composition	refractive index (measured)
Te (film, approximate, non-dispersive region beyond 7 um, evaporated film)	5
CaMgSi2O6 (at 589 nm, diopside, natural mineral, Richville, New York, greatest principal value)	1.7
Mg3(AsO4)2(H2O)8 (at 589 nm, hoernesite, middle principal value)	1.57
MnO(OH) (manganite, middle principal value)	2.24
FeSO4(H2O)7 (at 589 nm, melanterite)	1.47
NaCaAlF6(H2O) (C2/c, at 589 nm, pachnolite, least principal value)	1.411
Ni (at 630 nm)	1.89
(ZrO2)0.9(MnO)0.1 (at 633 nm, cubic)	2.21
SrTiO3 (cubic perovskite, n0)	2.38
NaF (film, at 580 nm)	1.34
SiO2 (at 10000 nm, quartz, in the basal plane)	2.663
K2PdCl4 (at 589 nm, in the basal plane)	1.715
LaOBr (tetragonal, Tb- or Tm-doped phosphor)	2
SnS2 (P-3m1, at 690 nm, CdI2 type, in the basal plane, 300 K)	3.15
KAlO2 (at 589 nm)	1.603
C (Fd-3m, diamond, long-wavelength electronic limit n_inf, extrapolated)	2.38
Al2O3 (at 1395 nm, in the basal plane, 293 K)	1.7489
YPO4 (at 589 nm, xenotime, natural mineral, in the basal plane)	1.721
Fe2(SO4)3(H2O)6 (at 589 nm, lausenite, middle principal value)	1.635
SiC (at 589 nm, moissanite, greatest principal value)	2.69
Na5Al3F14 (at 589 nm, middle principal value)	1.3486
CaSO4(H2O)2 (gypsum, mean visible light, rounded)	1.52
PbSe (Fm-3m, at 6000 nm, NaCl-type)	4.54
LiAl5O8 (at 589 nm, zeta alumina, cubic)	1.735